{"formula": "Ti0.346Fe0.654", "source": "measured", "Néel temperature [K]": 281}